Task: give the experimental result for RuTe2 (Pa-3, C2 (pyrite type)).
Answer: unit cell a = 6.37 Å

Q: What unit cell has been measured for (NH4)2Sb4S7?
A: a = 11.33 Å, b = 26.252 Å, c = 9.94 Å.

Q: What unit cell has been measured for SrLaAlO4 (film, 60 nm strained film on SrTiO3)?
A: c = 12.72 Å.

Task: give the experimental result for AlN (film, graphite-like (g-AlN), few-monolayer epitaxial layer on nitrided Si(111)).
Answer: unit cell a = 3.08 Å

Task: give the experimental result for TiCr1.9 (P63/mmc, MgZn2 type).
Answer: unit cell a = 4.927 Å, c = 7.961 Å

Task: give the experimental result for BaGe2 (P4332, cubic SrSi2 type).
Answer: unit cell a = 6.88 Å

Q: What unit cell has been measured for Ba2PBr (R-3m, anti-α-NaFeO2 type)?
A: a = 4.67 Å, c = 23.38 Å.

Task: give the experimental result for PoO2 (Fm-3m, cubic).
Answer: unit cell a = 5.626 Å